- PtF5: melting point (experimental) 353.15 K